Experimental results

## Ti (473 K)
Lab-measured results
Poisson's ratio: 0.335

## Be (hcp)
Lab-measured results
Poisson's ratio: 0.024

## W (bcc, transverse strain along cube axis; derived from single-crystal elastic constants, along [100])
Lab-measured results
Poisson's ratio: 0.28

## Ta8ZrC9 (about 92% dense, 298 K)
Lab-measured results
Poisson's ratio: 0.1512

## C (Fd-3m, film, diamond, ultrananocrystalline film, low density, softened by grain boundaries)
Lab-measured results
Poisson's ratio: 0.201

## Co (298 K)
Lab-measured results
Poisson's ratio: 0.34

## Al2O3 (R-3c, ceramic, alpha, cold-pressed, zero porosity, 298 K)
Lab-measured results
Poisson's ratio: 0.257

## U (Cmcm, polycrystal, α)
Lab-measured results
Poisson's ratio: 0.23